Experimental results

| composition | unit cell, experimental |
|---|---|
| OsSe2Cl12 (tetragonal) | a = 10.52 Å, b = 10.52 Å, c = 7.68 Å |
| ErCo12B6 (R-3m, SrNi12B6 type, 298 K) | a = 9.438 Å, c = 7.431 Å |
| NbB2 (hexagonal) | a = 3.086 Å |
| Tl6Ge2Te6 (triclinic) | a = 9.471 Å |
| YCo2B2 (I4/mmm, 298 K) | c = 9.358 Å |
| KSO3(NHOH) | a = 7.06 Å, b = 12.02 Å, c = 5.58 Å |
| Ta2Pd3Se8 | a = 15.152 Å, b = 10.631 Å, c = 3.54 Å |
| NH4Br (solid) | a = 4.1 Å |